Laboratory data

Q: What unit cell has been measured for NbN0.50 (P63/mmc, L'3 (W2C))?
A: a = 3.056 Å, c = 4.957 Å.

Task: give the experimental result for InN (P63mc, film, wurtzite, a-plane film on GaN buffer, nearly strain-free).
Answer: unit cell a = 3.538 Å, c = 5.704 Å

Q: What unit cell has been measured for SrMnO3 (P63/mmc, 4H)?
A: a = 5.443 Å, c = 9.07 Å.

Task: give the experimental result for KCl (Fm-3m, rocksalt).
Answer: unit cell a = 6.276 Å

Q: What unit cell has been measured for LaRu4Sb12 (Im-3, filled skutterudite)?
A: a = 9.27 Å.

Task: give the experimental result for MgAl2O4 (Fd-3m, spinel).
Answer: unit cell a = 8.084 Å

Task: give the experimental result for SiO2 (P3221, quartz).
Answer: unit cell a = 4.91 Å, c = 5.4 Å

Task: give the experimental result for Na8Ge(OH)6(H2O)2Al6Ge6O24 (P63, cancrinite type).
Answer: unit cell a = 13.023 Å, c = 5.204 Å

Task: give the experimental result for La (P63/mmc, dhcp, 298 K).
Answer: unit cell a = 3.772 Å, c = 12.144 Å

Task: give the experimental result for Pb0.8Sn0.2Te (powder).
Answer: unit cell a = 6.434 Å

Task: give the experimental result for Cu1.39S (spionkopite).
Answer: unit cell a = 22.962 Å, c = 41.429 Å

Q: What unit cell has been measured for Fe0.64Ni0.36?
A: a = 3.592 Å.

Q: What unit cell has been measured for BaTiO3 (in-plane, bulk, 298 K)?
A: a = 3.992 Å.

Q: What unit cell has been measured for K2B4O7 (triclinic)?
A: b = 9.56 Å.

Q: What unit cell has been measured for Nb6C5?
A: a = 5.46 Å, b = 9.457 Å, c = 5.46 Å.

Task: give the experimental result for Cl2 (A18).
Answer: unit cell a = 6.3 Å, b = 4.51 Å, c = 8.23 Å

Q: What unit cell has been measured for AlCl3 (AlCl3 type)?
A: b = 10.21 Å.

Task: give the experimental result for InN (300 K).
Answer: unit cell a = 3.53 Å

Task: give the experimental result for Hg2I2 (I4/mmm, D3_1 type).
Answer: unit cell a = 4.933 Å, c = 11.633 Å

Task: give the experimental result for Tm2(SO4)3(H2O)8 (monoclinic).
Answer: unit cell a = 18.124 Å, b = 6.67 Å, c = 13.428 Å

Q: What unit cell has been measured for Pb5Bi24Se41 (monoclinic)?
A: a = 21.67 Å, b = 4.123 Å, c = 44.31 Å.

Task: give the experimental result for YBaSrCu3O7.
Answer: unit cell a = 3.803 Å, b = 3.842 Å, c = 11.54 Å

Q: What unit cell has been measured for RbNdS2 (R-3m, α-NaFeO2 type)?
A: a = 4.189 Å, c = 22.89 Å.

Q: What unit cell has been measured for PuBe13 (Fm-3c, NaZn13 type, Pu-rich)?
A: a = 10.278 Å.

Q: What unit cell has been measured for HoYTi2O7 (Fd-3m)?
A: a = 10.096 Å.

Task: give the experimental result for Mg3(VO4)2.
Answer: unit cell a = 6.053 Å, b = 11.442 Å, c = 8.33 Å

Q: What unit cell has been measured for PuH2.51 (cubic, 300 K)?
A: a = 5.342 Å.

Q: What unit cell has been measured for Mn3O4 (tetragonally distorted spinel, pseudo-cubic spinel cell, 298 K)?
A: a = 8.15 Å, c = 9.44 Å.

Q: What unit cell has been measured for Rb4C60 (powder, bct, minority phase in x = 3.3 sample)?
A: a = 11.96 Å, c = 10.98 Å.

Task: give the experimental result for As (orthorhombic, black phosphorus type).
Answer: unit cell c = 4.48 Å

Q: What unit cell has been measured for I2 (orthorhombic)?
A: a = 4.78 Å, b = 7.25 Å, c = 9.77 Å.

Q: What unit cell has been measured for Sr3C60 (Pm-3n, A15)?
A: a = 11.14 Å.